Laboratory data

- ZnTe: unit cell (measured) a = 6.087 Å
- ErZn3 (powder, YZn3 type): unit cell (measured) a = 6.678 Å, b = 4.35 Å, c = 10.024 Å
- Ce (P63/mmc, dhcp, 298 K): unit cell (measured) a = 3.68 Å, c = 11.86 Å
- WP (powder, MnP type (B31)): unit cell (measured) a = 6.219 Å, b = 5.717 Å, c = 3.238 Å
- Rb (Im-3m, bcc (A2), 90 K): unit cell (measured) a = 5.635 Å
- Pb (Fm-3m, ccp): unit cell (measured) a = 4.941 Å
- Cu3SbS3 (high skinnerite (α)): unit cell (measured) a = 7.81 Å, b = 10.3 Å, c = 6.59 Å
- LaP (Fm-3m, NaCl type): unit cell (measured) a = 6.013 Å
- AgTl2Bi(NO2)6 (Fm-3, K3Co(NO2)6 type): unit cell (measured) a = 11.06 Å
- WO3: unit cell (measured) a = 7.31 Å, b = 7.54 Å, c = 7.7 Å
- Ga0.84Bi1.8Fe0.36SbO7 (Fd-3m, pyrochlore): unit cell (measured) a = 10.413 Å
- CuIn0.75Ga0.25Se2 (I-42d, film, chalcopyrite, sputtered, Cu/(In+Ga) about 0.95-1.1): unit cell (measured) a = 5.703 Å, c = 11.385 Å